Measured properties

composition & method & Debye temperature [K] \\
\hline
Pr (from measurements near half the Debye temperature) & experiment & 120 \\